NaI (3d3/2, for I) was studied experimentally, and its core-level binding energy equals 633.1 eV.

CoAl2O4 (Co 2p3/2, for Co) was studied experimentally, and its core-level binding energy equals 781.2 eV.

ThO2 (5d5/2, for Th) was studied experimentally, and its core-level binding energy equals 85.6 eV.

As measured, Cu2O (2p3/2 main peak, for Cu) is found to have a core-level binding energy of 932.5 eV.

Sr (L3, for Sr) was studied experimentally, and its core-level binding energy equals 1941 eV.

As measured, V (L2 (2p1/2), for V) is found to have a core-level binding energy of 520.5 eV.

As measured, YBa2Cu3O6.2 (polycrystal, 1s, relative to Fermi level, approximate, for O) is found to have a core-level binding energy of 528 eV.

As measured, WO3 (powder, 4f5/2, for W) is found to have a core-level binding energy of 37.9 eV.

As measured, Zn (2s, relative to vacuum level (work function added), for Zn) is found to have a core-level binding energy of 1200.5 eV.

KBr (3d, for Br) was studied experimentally, and its core-level binding energy equals 68.8 eV.

Au (4f7/2, calibration reference, for Au) was studied experimentally, and its core-level binding energy equals 83.95 eV.

As measured, Sm (4d, unresolved, for Sm) is found to have a core-level binding energy of 130 eV.

As measured, Pb0.8Sn0.2Ti0.95Mn0.05O3 (ceramic, perovskite, 3d5/2, nominal composition, for Sn) is found to have a core-level binding energy of 486.2 eV.

As measured, Cu3BiS3 (4d5/2, before surface cleaning, for Bi) is found to have a core-level binding energy of 441.63 eV.

Zn0.45Cr0.05Te0.5 (F-43m, film, zincblende, 3d3/2, film with minor Cr-related phases, for Te, 298 K) was studied experimentally, and its core-level binding energy equals 583.3 eV.

Co(OH)2 (2p3/2, for Co) was studied experimentally, and its core-level binding energy equals 780.9 eV.